Measured properties

compound	unit cell (experimental)
BaFCl (P4/nmm, PbFCl type)	c = 7.226 Å